FeOOH (Pnma, goethite (α), approximate) was studied experimentally, and its Néel temperature equals 120 °C.
As measured, CoO is found to have a Néel temperature of 10 °C.
As measured, FeOOH (goethite (alpha), tabulated as Curie temperature of weak ferromagnetism) is found to have a Néel temperature of 120 °C.
As measured, LaFeO3 is found to have a Néel temperature of 480 °C.
As measured, CrS is found to have a Néel temperature of 180 °C.
CoSiO3 was studied experimentally, and its Néel temperature equals -223 °C.
As measured, Cr (approximate) is found to have a Néel temperature of 40 °C.
As measured, FeOOH (goethite, approximate, lowered by impurities) is found to have a Néel temperature of 120 °C.
FeS (P63/mmc, NiAs type) was studied experimentally, and its Néel temperature equals 325 °C.
MnAu2 (in weak fields) was studied experimentally, and its Néel temperature equals 90 °C.
As measured, Fe2O3 (hematite) is found to have a Néel temperature of 680 °C.
As measured, Eu (bcc) is found to have a Néel temperature of -184 °C.